{"formula": "TiC0.96 (1300 K)", "source": "lab-measured", "thermal conductivity [W/(m K)]": 33}
{"formula": "GaSb (300 K)", "source": "lab-measured", "thermal conductivity [W/(m K)]": 44}
{"formula": "ZrC (95% dense, 803 K)", "source": "lab-measured", "thermal conductivity [W/(m K)]": 31}
{"formula": "KCl (Fm-3m)", "source": "lab-measured", "thermal conductivity [W/(m K)]": 6.5}